- Al6Si2O13 (mullite, 298 K): formation enthalpy (measured) -1631.6 kcal/mol
- Al6Si2O13 (298 K): formation enthalpy (measured) -1629.8 kcal/mol
- LiHg: formation enthalpy (measured) -20.8 kcal/mol
- Ag2S: formation enthalpy (measured) -7.5 kcal/mol
- PbCO3: formation enthalpy (measured) -169.8 kcal/mol
- AgCNO (fulminate, 298 K): formation enthalpy (measured) 43.2 kcal/mol
- FeF3 (298 K): formation enthalpy (measured) -235 kcal/mol
- V3B2 (298 K): formation enthalpy (measured) -72.6 kcal/mol
- CdS (291 K): formation enthalpy (measured) -34.6 kcal/mol
- H3PO4(H2O)0.5 (298 K): formation enthalpy (measured) -342.9 kcal/mol
- NbI5 (298 K): formation enthalpy (measured) -64.7 kcal/mol
- P3N3Cl6 (298 K): formation enthalpy (measured) -194.1 kcal/mol